| composition | density [g/cm³], lab-measured |
|---|---|
| FeCO3 (siderite, average for natural mineral samples) | 3.83 |
| Na4BeAlSi4O12Cl (tugtupite) | 2.28 |
| Pb4FeSb6S14 (jamesonite) | 5.57 |
| U (Im-3m, γ, bcc, 1373 K) | 17.565 |